Measured properties

Experiments find that BaTiO3 (tetragonal) has a piezoelectric coefficient e31 of -2.6 C/m². Experiments find that BaTiO3 (ceramic, poled, transversely isotropic) has a piezoelectric coefficient e31 of -4.3 C/m².